formula & method & vacancy formation energy [eV] \\
\hline
Mo (for Mo) & experiment & 3.2 \\
Pt (Fm-3m, fcc) & experiment & 1.51 \\
W & experiment & 4 \\
Si (high-purity bulk, sealed in hydrogen atmosphere) & experiment & 4 \\
Pt (approximate value) & experiment & 1.5 \\
Au (polycrystal) & experiment & 0.96 \\
Fe (bcc, paramagnetic) & experiment & 1.54 \\
Rh & experiment & 1.71 \\
Ge & experiment & 2 \\
Ag (Fm-3m, fcc) & experiment & 1.03 \\
Au (mono-vacancy, room-temperature value, corrected for di-vacancies, 298 K) & experiment & 0.87 \\
Mo (bcc, monovacancy) & experiment & 3.2 \\
Cd (two-state trapping model, temperature-dependent trapped-state S parameter, 300 to 594 K) & experiment & 0.57 \\
In (monovacancy, trapping model analysis) & experiment & 0.48 \\
K (Im-3m, bcc) & experiment & 0.34 \\
U (polycrystal, γ) & experiment & 1.2 \\